Measured properties

Task: give the experimental result for NbB2 (293 K).
Answer: Young's modulus 637.43 GPa

Task: give the experimental result for SiC (1363 K).
Answer: Young's modulus 324 GPa

Task: give the experimental result for Mg (along c).
Answer: Young's modulus 50.37 GPa

Task: give the experimental result for Sn (β).
Answer: Young's modulus 54 GPa

Task: give the experimental result for CoCrFeMnNi (as-cast, annealed and rolled).
Answer: Young's modulus 189 GPa

Q: What Young's modulus has been measured for Si (along [-110])?
A: 169 GPa.

Task: give the experimental result for H2O (P63/mmc, Ih, near the melting point, in the basal plane).
Answer: Young's modulus 10 GPa

Task: give the experimental result for SiO2 (amorphous, film, thermally grown on Si).
Answer: Young's modulus 83 GPa

Task: give the experimental result for C (amorphous, film, diamond-like carbon, 40-50% sp3).
Answer: Young's modulus 552 GPa

Task: give the experimental result for Al2O3 (R-3c, sapphire, along 30 deg from c).
Answer: Young's modulus 379 GPa

Task: give the experimental result for SiC (whisker, along its axis).
Answer: Young's modulus 480.2 GPa

Task: give the experimental result for ThO2 (polycrystal, fluorite, 298 K).
Answer: Young's modulus 256 GPa

Q: What Young's modulus has been measured for Y3Al5O12 (Ia-3d, garnet, Nd-doped laser crystal, along [111])?
A: 279.9 GPa.

Task: give the experimental result for V (polycrystal, 298 K).
Answer: Young's modulus 129 GPa

Task: give the experimental result for Al (Fm-3m, polycrystal, fcc).
Answer: Young's modulus 70.3 GPa

Q: What Young's modulus has been measured for Co0.5049Al0.4930 (Pm-3m, polycrystal, B2, 1303 K)?
A: 216 GPa.